Values from experiment

Ag5SbS4 (stephanite) by measurement -> unit cell a = 7.83 Å
Ag2S (Im-3m, argentite, high-temperature cubic polymorph) by measurement -> unit cell a = 4.89 Å